For Lu2C3, the bandgap is zero.

What is the bandgap of LuSi? It has none, as it is a metal.

LuRhO3 (Eg = 2.2 eV) is a semiconductor.

What is the bandgap of LuRu2? It has none, as it is a metal.